AlN (load 0.1 kgf) by measurement -> Knoop hardness 1230 kgf/mm²
NaCl (Fm-3m, (001) face, rocksalt, along [100]) by measurement -> Knoop hardness 18 kgf/mm²